Measured properties

Experiments find that Sm (rhombohedral, 10 kg load) has a Vickers hardness of 40 kgf/mm².

Experiment gives Pt0.852Co0.148 (annealed) a Vickers hardness of 135 kgf/mm².

Experiments find that Si3N4 (ceramic, β, hot-pressed at 2023 K, grain size 0.63 um) has a Vickers hardness of 1530 kgf/mm².

Experiments find that Ba2Ce(CO3)3F (P21/m, kukharenkoite-(Ce), 25 g load, average) has a Vickers hardness of 280 kgf/mm².

Experiment gives Pt0.9785Ta0.0215 (polycrystal, solution treated and water quenched) a Vickers hardness of 125 kgf/mm².

Experiments find that CrN (film, HV 0.05 load, coating) has a Vickers hardness of 2310 kgf/mm².

Experiment gives SiC (approximate value) a Vickers hardness of 3500 kgf/mm².

Experiment gives Fe40Ni38Mo4B18 (amorphous) a Vickers hardness of 1070 kgf/mm².

Experiment gives ZrRh3 (annealed 7 h at 1000 C, 74.85 at% Rh, 1043 K) a Vickers hardness of 150 kgf/mm².

Experiment gives Ir (99.93% Ir, vacuum annealed 1.5 h at 2000 C, 473 K) a Vickers hardness of 161 kgf/mm².

Experiment gives CaCO3 (calcite, natural face, 10 um indent diagonal) a Vickers hardness of 172 kgf/mm².

Experiments find that Pd (99.99%, vacuum annealed 3 h at 1300 C, 873 K) has a Vickers hardness of 28 kgf/mm².

Experiment gives ZrC a Vickers hardness of 2700 kgf/mm².

Experiment gives Al2O3 (20 g load) a Vickers hardness of 2600 kgf/mm².

Experiments find that SiC (ceramic, sintered, HV 0.2 load, 295 K) has a Vickers hardness of 2840 kgf/mm².

Experiment gives SiO2 (amorphous) a Vickers hardness of 1070 kgf/mm².